Task: give the experimental result for PbZr0.53Ti0.47O3 (ceramic, poled).
Answer: piezoelectric coefficient d31 -71 pC/N

Q: What piezoelectric coefficient d31 has been measured for Pb(Mg0.2183Nb0.4367Ti0.345)O3 (ceramic)?
A: -255 pC/N.

Task: give the experimental result for BeO (hexagonal 6mm).
Answer: piezoelectric coefficient d31 -0.12 pC/N

Q: What piezoelectric coefficient d31 has been measured for Pb0.60Ba0.40Nb2O6 (ceramic, poled ceramic)?
A: -90 pC/N.

Q: What piezoelectric coefficient d31 has been measured for LiGaO2 (orthorhombic 2mm)?
A: -2.8 pC/N.

Task: give the experimental result for Pb(Mg0.3333Nb0.6667)0.71Ti0.29O3 ([001] single crystal).
Answer: piezoelectric coefficient d31 -699 pC/N

Task: give the experimental result for PbTi0.4116Zr0.5684Cd0.01W0.01O3 (ceramic, poled).
Answer: piezoelectric coefficient d31 -93 pC/N

Task: give the experimental result for Pb0.92Ca0.08Zr0.53Ti0.47O3 (ceramic, poled).
Answer: piezoelectric coefficient d31 -60 pC/N

Q: What piezoelectric coefficient d31 has been measured for Ba0.92Pb0.08TiO3 (ceramic, poled)?
A: -70 pC/N.

Task: give the experimental result for Na0.8Cd0.1NbO3 (ceramic, poled ceramic).
Answer: piezoelectric coefficient d31 -80 pC/N

Q: What piezoelectric coefficient d31 has been measured for CdSe (hexagonal)?
A: -3.9 pC/N.

Q: What piezoelectric coefficient d31 has been measured for CdS (P63mc, wurtzite)?
A: -5.2 pC/N.

Q: What piezoelectric coefficient d31 has been measured for Pb0.85Ca0.13Sr0.02Ti0.98Fe0.02O3 (ceramic, poled at 6 kV/mm)?
A: -12 pC/N.

Q: What piezoelectric coefficient d31 has been measured for Na0.5K0.5NbO3 (ceramic, hot pressed or air fired, 298 K)?
A: -32 pC/N.

Q: What piezoelectric coefficient d31 has been measured for Ba0.85Ca0.15Ti0.9Zr0.1O3 (ceramic, tetragonal perovskite, 0.15 wt% ZnO nanoparticles added, sintered at 1350 C)?
A: -174 pC/N.

Task: give the experimental result for BaTiO3 (ceramic, poled ceramic, at ultrasonic frequency, 298 K).
Answer: piezoelectric coefficient d31 -78 pC/N

Q: What piezoelectric coefficient d31 has been measured for BaTiO3 (ceramic, perovskite, poled ceramic)?
A: -78 pC/N.

Q: What piezoelectric coefficient d31 has been measured for Na0.5Bi4.5Ti4O15 (ceramic, 0.1 Mn-doped, ordinarily fired)?
A: -3.49 pC/N.

Q: What piezoelectric coefficient d31 has been measured for (Pb0.85Nd0.10)(Ti0.99Mn0.01)O3 (ceramic, perovskite, poled, 298 K)?
A: -5.42 pC/N.

Q: What piezoelectric coefficient d31 has been measured for Pb(Mg0.3333Nb0.6667)0.67Ti0.33O3 (small signal, poled)?
A: -1335 pC/N.

Task: give the experimental result for K0.47Na0.53NbO3 ([001]C-poled).
Answer: piezoelectric coefficient d31 -40 pC/N

Task: give the experimental result for Ba0.917Ca0.083TiO3 (ceramic, poled; 95 wt% BaTiO3, 5 wt% CaTiO3, 298 K).
Answer: piezoelectric coefficient d31 -58 pC/N

Q: What piezoelectric coefficient d31 has been measured for BaBi4Ti4O15 (ceramic, bismuth layer structure, poled ceramic, about 95% dense)?
A: -5.9 pC/N.

Q: What piezoelectric coefficient d31 has been measured for Pb0.94Sr0.06Ti0.47Zr0.53O3 (ceramic)?
A: -123 pC/N.